When Al (fcc, mean over 0-100 C, 273 to 373 K) is measured, the heat capacity is 24.7 J/(mol K). When Co(OH)2 is measured, the heat capacity is 97.06 J/(mol K). Researchers measured ThC2 (α, monoclinic) and found that its heat capacity is 56.7 J/(mol K). When Al4C3 (298 K) is measured, the heat capacity is 116.8 J/(mol K). Researchers measured Nb (298 K) and found that its heat capacity is 24.44 J/(mol K). When Pt (mean over the range, 273 to 373 K) is measured, the heat capacity is 26.2 J/(mol K). Researchers measured Na2SO4 and found that its heat capacity is 125 J/(mol K). When ZnSO4 (Pnma, orthorhombic, 298 K) is measured, the heat capacity is 99.1 J/(mol K). When Sb (grey, 300 K) is measured, the heat capacity is 24.4 J/(mol K). When SnCl2 (298 K) is measured, the heat capacity is 79.3 J/(mol K). When Cr (300 K) is measured, the heat capacity is 23.9 J/(mol K). When Ru is measured, the heat capacity is 23.28 J/(mol K). Researchers measured BaO (298.15 K) and found that its heat capacity is 47.278 J/(mol K). Researchers measured Li2CO3 (298.15 K) and found that its heat capacity is 96.23 J/(mol K). Researchers measured NH3B3H7 (tetragonal, 300 K) and found that its heat capacity is 159.91 J/(mol K). Researchers measured P (α-white, 298 K) and found that its heat capacity is 23.84 J/(mol K).